Q: What unit cell has been measured for FeAl (Pm-3m, B2, κ2 phase in aluminium bronze)?
A: a = 2.9 Å.

Q: What unit cell has been measured for Mo (Im-3m, powder, bcc, filings annealed 1000 C for 3 h, 298 K)?
A: a = 3.147 Å.